Experimental results

## LiNbO3 (at 632.8 nm, 3m, r33, unclamped)
Experimental results
Pockels coefficient: 30.8 pm/V

## LiTaO3 (at 633 nm, r33, clamped, 50-86 MHz)
Experimental results
Pockels coefficient: 30.3 pm/V